Laboratory data

Researchers measured NaH (Fm-3m, NaCl type) and found that its formation enthalpy is -13.49 kcal/mol.
Researchers measured MgSO4 and found that its formation enthalpy is -302.31 kcal/mol.
When KAl3Si3O10(OH)2 (muscovite, 298 K) is measured, the formation enthalpy is -1420.9 kcal/mol.
When MoO2.75 (298 K) is measured, the formation enthalpy is -167.5 kcal/mol.
Researchers measured Mg2OCl2(H2O)6 and found that its formation enthalpy is -742.1 kcal/mol.
Researchers measured B4.233C and found that its formation enthalpy is -13.7 kcal/mol.
Researchers measured PbSO4 (anglesite) and found that its formation enthalpy is -219.75 kcal/mol.
When MgSiO3 (298.15 K) is measured, the formation enthalpy is -369.89 kcal/mol.
Researchers measured MnS (298 K) and found that its formation enthalpy is -47 kcal/mol.
Researchers measured TlBr (298 K) and found that its formation enthalpy is -41.27 kcal/mol.
Researchers measured CaSe (298 K) and found that its formation enthalpy is -88 kcal/mol.
Researchers measured AuF3 (298 K) and found that its formation enthalpy is -83.3 kcal/mol.
When BaH2 (298.15 K) is measured, the formation enthalpy is -45.43 kcal/mol.
Researchers measured ZnTe and found that its formation enthalpy is -31 kcal/mol.
Researchers measured P2O5 and found that its formation enthalpy is -369.4 kcal/mol.
Researchers measured Al2O3 (298 K) and found that its formation enthalpy is -394.5 kcal/mol.
When UO2 (uraninite, 298 K) is measured, the formation enthalpy is -259.2 kcal/mol.
When CuSO4 (291 K) is measured, the formation enthalpy is -184.7 kcal/mol.
When WO3 (yellow form, 298 K) is measured, the formation enthalpy is -201.45 kcal/mol.
Researchers measured Sr(BF4)2 (298 K) and found that its formation enthalpy is -921 kcal/mol.
When Ag2O (298 K) is measured, the formation enthalpy is -6.9 kcal/mol.
Researchers measured RbClO4 (298 K) and found that its formation enthalpy is -104.5 kcal/mol.
Researchers measured Cs2O2 and found that its formation enthalpy is -120.5 kcal/mol.
Researchers measured Pb2CO4 (basic carbonate PbO.PbCO3, 298 K) and found that its formation enthalpy is -219.5 kcal/mol.
When NH4HSO4 (291 K) is measured, the formation enthalpy is -244.64 kcal/mol.
When Bi2(SO4)3 (298 K) is measured, the formation enthalpy is -607.1 kcal/mol.
When FeOOH (goethite (α), 298 K) is measured, the formation enthalpy is -134.27 kcal/mol.
Researchers measured CrCl2(H2O)2 (light green form, 298 K) and found that its formation enthalpy is -237.1 kcal/mol.
Researchers measured La(NO3)3(H2O)4 (298 K) and found that its formation enthalpy is -592.3 kcal/mol.
Researchers measured NH4H2PO4 (298 K) and found that its formation enthalpy is -345.38 kcal/mol.
When C (diamond, relative to graphite, 298.16 K) is measured, the formation enthalpy is 0.45 kcal/mol.
When AgI (hexagonal) is measured, the formation enthalpy is -14.94 kcal/mol.